LuI3 has a 4.2 eV gap.

Ir2Lu is a metal, with no gap.